Reported measurements

## Zn2SiO4 (R-3, willemite, in the basal plane, 100 K)
Measured results
linear thermal expansion coefficient: -2 10⁻⁶/K

## Ti (polycrystal, hcp, 150 K)
Measured results
linear thermal expansion coefficient: 6.92 10⁻⁶/K

## TiC (298 to 473 K)
Measured results
linear thermal expansion coefficient: 7.4 10⁻⁶/K

## C (polycrystal, pyrolytic graphite, perpendicular to deposition surface, along c, 293 to 473 K)
Measured results
linear thermal expansion coefficient: 25 10⁻⁶/K

## Mg1.9Zn0.1Al4Si5O18 (hexagonal cordierite (indialite structure), along a, 298 to 1083 K)
Measured results
linear thermal expansion coefficient: 2.21 10⁻⁶/K

## WC (ceramic, typical value, 293 to 1273 K)
Measured results
linear thermal expansion coefficient: 5.4 10⁻⁶/K

## TaC0.85 (298 to 1273 K)
Measured results
linear thermal expansion coefficient: 6.5 10⁻⁶/K

## SiO2 (amorphous, fused silica, average)
Measured results
linear thermal expansion coefficient: 0.5 10⁻⁶/K

## ZrC (Fm-3m, B1, mean coefficient)
Measured results
linear thermal expansion coefficient: 7 10⁻⁶/K

## P (yellow)
Measured results
linear thermal expansion coefficient: 125 10⁻⁶/K

## TiC (CVD fiber)
Measured results
linear thermal expansion coefficient: 7.6 10⁻⁶/K

## Li2B4O7 (along c, 293 to 308 K)
Measured results
linear thermal expansion coefficient: 3.7 10⁻⁶/K

## Ca2Mg5Si8O22(OH)2 (tremolite, along c, 297 to 973 K)
Measured results
linear thermal expansion coefficient: 5.8 10⁻⁶/K

## LiAlSi2O6 (ceramic, beta-spodumene, 298 to 1273 K)
Measured results
linear thermal expansion coefficient: 1 10⁻⁶/K

## Nb2Be17 (mean, 80-600 F, 300 to 589 K)
Measured results
linear thermal expansion coefficient: 11.3 10⁻⁶/K

## KH (293 to 673 K)
Measured results
linear thermal expansion coefficient: 39 10⁻⁶/K